Task: give the experimental result for CuB40 (R-3m).
Answer: unit cell a = 10.966 Å, c = 23.885 Å

Task: give the experimental result for CaC2 (tetragonal).
Answer: unit cell a = 3.87 Å, c = 6.37 Å

Q: What unit cell has been measured for Pr2(SO4)3 (monoclinic, B2/b setting, unique axis c)?
A: a = 21.71 Å, b = 6.941 Å, c = 6.722 Å.

Task: give the experimental result for In (I4/mmm, A6).
Answer: unit cell a = 4.598 Å, c = 4.947 Å